Reported measurements

Nb17O42F (monoclinic) by measurement -> unit cell a = 21.09 Å, b = 3.827 Å, c = 23.02 Å
LiFeO2 (LiFeO2 type (NaCl superstructure or random)) by measurement -> unit cell a = 4.141 Å
Fe2Y (Fd-3m, MgCu2 type) by measurement -> unit cell a = 7.355 Å
Rh2MnSb (tetragonal) by measurement -> unit cell a = 5.898 Å, c = 6.897 Å
FeTi2O5 by measurement -> unit cell a = 3.741 Å, b = 9.798 Å, c = 10.041 Å
Ti (P63/mmc, hexagonal (α), along c, 293 K) by measurement -> unit cell c = 4.698 Å
CaUO3 (orthorhombic perovskite) by measurement -> unit cell a = 5.78 Å, b = 8.29 Å, c = 5.97 Å
Mo9O26 (triclinic) by measurement -> unit cell a = 8.145 Å, b = 11.89 Å, c = 19.66 Å
LaS2 (P4/nmm, Cu2Sb type) by measurement -> unit cell a = 4.147 Å, c = 8.176 Å
LiFePO4 (powder, olivine, doped with about 1.6% Al and 1% Ti, Li- and Fe-deficient) by measurement -> unit cell a = 10.326 Å, b = 6.009 Å, c = 4.7 Å
BaMg(CO3)2 (R32, norsethite, natural) by measurement -> unit cell a = 5 Å
SrFe0.67Ti0.33O3 (R3m, powder, rhombohedral perovskite, annealed in air, hexagonal axes, 298 K) by measurement -> unit cell a = 5.49 Å, c = 6.759 Å
Ti8S9 (R-3m) by measurement -> unit cell a = 3.423 Å
GdB12 (Fm-3m, powder, UB12 type) by measurement -> unit cell a = 7.524 Å
W18O49 (monoclinic γ) by measurement -> unit cell a = 18.32 Å, b = 3.79 Å
NH4Mn(H2O)2BP2O8(H2O) (hexagonal) by measurement -> unit cell a = 9.652 Å, c = 15.792 Å
Y2Si2O7 (δ (E), orthorhombic) by measurement -> unit cell a = 13.6 Å, b = 4.99 Å, c = 8.14 Å
Y3Al5O12 (Ia-3d, garnet) by measurement -> unit cell a = 12.02 Å
Gd3MoO7 (Fm-3m, powder, defect fluorite) by measurement -> unit cell a = 5.277 Å
Li (β, cI2, 298 K) by measurement -> unit cell a = 3.509 Å
Mn2SiS4 (orthorhombic) by measurement -> unit cell b = 7.45 Å
TmI2 (CaI2 type) by measurement -> unit cell a = 4.52 Å, c = 6.976 Å
Fe2F5(H2O)3 (orthorhombic) by measurement -> unit cell a = 10.94 Å, b = 6.7 Å
Cu0.05Mg0.95O (powder) by measurement -> unit cell a = 4.212 Å